Experimental results

compound	heat of fusion (measured) [kJ/mol]
V (bcc)	21.5
CrBr3	60
Ge (Fd-3m, diamond)	36.94
Ca	8.711
Ca (Im-3m, β, bcc)	8.4
Mo	35.6
K2SO4	33.89
CaBr2	29
TiBr4 (cubic)	12.9
KF	28.26
PbBr2	18.83
TaCl5 (monoclinic)	35.1
LiCl	19.89
AuSn (P63/mmc, nickel arsenide type)	25
Ge	34.3
Cu2O (cubic)	64.22